Laboratory data

Measurements on Ag2S (tabulated as Cv, said usable as Cp, 300 K) yield a heat capacity of 18 cal/(mol K).